{"formula": "Cs3C60 (Pm-3n, A15, approximate)", "source": "measured", "Néel temperature [K]": 46}
{"formula": "Na2IrO3 (C2/m, approximate)", "source": "measured", "Néel temperature [K]": 15}
{"formula": "PrBa2Cu3O7 (ordering of Pr sublattice, for Pr)", "source": "measured", "Néel temperature [K]": 17}
{"formula": "Ce2Sb", "source": "measured", "Néel temperature [K]": 9.5}
{"formula": "U0.95Th0.05Pt3 (large-moment antiferromagnetic order, approximate, maximum versus Th content)", "source": "measured", "Néel temperature [K]": 6}
{"formula": "CeFe1.7Ir0.3Al10", "source": "measured", "Néel temperature [K]": 3.1}
{"formula": "TbMo6S8", "source": "measured", "Néel temperature [K]": 0.9}
{"formula": "FeP (Pnma, MnP type, double helix)", "source": "measured", "Néel temperature [K]": 125}
{"formula": "NdAgSn (P63/mmc, CaIn2 type)", "source": "measured", "Néel temperature [K]": 7}
{"formula": "MnHg (Pm-3m)", "source": "measured", "Néel temperature [K]": 460}
{"formula": "K3Mn2F7", "source": "measured", "Néel temperature [K]": 58}
{"formula": "Mn1.46Ga0.54O3 (upper transition)", "source": "measured", "Néel temperature [K]": 16}
{"formula": "NaOsO3 (Pnma, GdFeO3 type perovskite, coincides with metal-insulator transition)", "source": "measured", "Néel temperature [K]": 410}
{"formula": "NaCoF3 (approximate)", "source": "measured", "Néel temperature [K]": 78}
{"formula": "EuGd2O4", "source": "measured", "Néel temperature [K]": 4.5}
{"formula": "K2FeF5(H2O)", "source": "measured", "Néel temperature [K]": 0.8}
{"formula": "MnTe (P63/mmc, B8)", "source": "measured", "Néel temperature [K]": 310}
{"formula": "Ru2MnSb (L21)", "source": "measured", "Néel temperature [K]": 195}
{"formula": "SmMn6Al6 (R-3m, Th2Zn17 type)", "source": "measured", "Néel temperature [K]": 25}
{"formula": "Cs3CoCl5 (tetragonal)", "source": "measured", "Néel temperature [K]": 0.52}
{"formula": "CeSb (Fm-3m, NaCl type, first-order transition from paramagnetic to AFP5 phase)", "source": "measured", "Néel temperature [K]": 16}
{"formula": "GdB6 (approximate value)", "source": "measured", "Néel temperature [K]": 17.5}
{"formula": "Sr2FeIrO6 (double perovskite)", "source": "measured", "Néel temperature [K]": 60}
{"formula": "FeCl2 (CdCl2 type)", "source": "measured", "Néel temperature [K]": 24}